Mn2O3 exhibits a band gap of about 0.45 eV.

What is the band gap of LaO? It has none, as it is a metal.